Experiment gives GeTe (rhombohedral, A1 mode) a highest zone-centre phonon of 122 cm⁻¹.

Experiment gives As (R-3m, A7, A1g mode, approximate) a highest zone-centre phonon of 257 cm⁻¹.

Experiment gives LiInCr4O8 (cubic spinel, breathing pyrochlore lattice, T2 mode, weak) a highest zone-centre phonon of 739 cm⁻¹.

Experiment gives BeO (P63mc, wurtzite, E1 LO) a highest zone-centre phonon of 1095 cm⁻¹.

Experiments find that NH4Cl (P-43m, δ, ordered CsCl type, N-H stretching mode ν3 (F2), temperature approximate, 180 K) has a highest zone-centre phonon of 3126 cm⁻¹.

Experiments find that As (A1g mode, crystalline arsenic) has a highest zone-centre phonon of 257 cm⁻¹.

Experiments find that YTaO4 (M fergusonite (monoclinic), Raman-active modes only) has a highest zone-centre phonon of 825 cm⁻¹.

Experiments find that ZnO (P63mc, wurtzite, E1(LO)) has a highest zone-centre phonon of 583 cm⁻¹.

Experiments find that CuGaS2 (I-42d, chalcopyrite, B2 LO mode) has a highest zone-centre phonon of 402 cm⁻¹.